| Compound | Band gap (eV) |
|---|---|
| chromium diantimonide | 0.16 |
| cobalt antimony sulfide | 0.69 |
| Tb4GaSbS9 | 2.44 |
| gallium(III) antimonide | 0.7 |